Measured properties

formula	unit cell (experimental)
B7O (powder, hexagonal)	a = 5.435 Å, c = 12.415 Å
Ca2SiO4 (α')	a = 20.527 Å, b = 9.496 Å, c = 5.59 Å
UGeO4 (I41/a, scheelite)	a = 5.08 Å, c = 11.23 Å
Pb0.884Cd0.116Te (powder, smoothed fit to measured a(T), 300 K)	a = 6.411 Å
Na2CuCrF7 (orthorhombic weberite type, Pmnb, 298 K)	a = 7.1 Å, b = 10.338 Å, c = 7.518 Å
Ca2YF7 (Fm-3m, fluorite type (C1), solid solution 66CaF2-33YF3)	a = 5.537 Å
HgO (montroydite)	a = 6.608 Å, b = 5.518 Å, c = 3.519 Å
Sr2CdGe2OS6 (tetragonal)	c = 6.198 Å
Na (P63/mmc, α, hexagonal, low-temperature phase)	a = 3.767 Å, c = 6.154 Å
U (α, 935 K)	a = 2.92 Å, b = 5.831 Å, c = 5.055 Å
CeNi12B6 (298 K)	c = 11.13 Å
AgInTe2	a = 6.46 Å
Mn2SiS4 (orthorhombic)	c = 5.942 Å
TlHg(NO2)3 (Pm-3m, perovskite)	a = 5.39 Å
BaCu5.65S4.5 (R-3)	a = 21.05 Å, c = 9.258 Å
H3BO3	a = 7.04 Å, b = 7.04 Å, c = 6.56 Å
ScSe (Fm-3m, NaCl type, 298 K)	a = 5.398 Å
GaIr (Pm-3m, CsCl type)	a = 3.004 Å
H2 (hexagonal, solid parahydrogen, low pressure)	a = 3.76 Å
Cu2S (P63/mmc, β, high-temperature form, stable above 110 C)	a = 3.961 Å, c = 6.722 Å
La2Sn2O7 (Fd-3m, powder, pyrochlore)	a = 10.703 Å
Zn0.78Mn0.22O (P63mc, wurtzite (B4))	a = 3.28 Å, c = 5.26 Å
PbO (P4/nmm)	a = 3.972 Å, c = 5.018 Å
AgZn (ζ (hP9))	a = 7.636 Å, c = 2.818 Å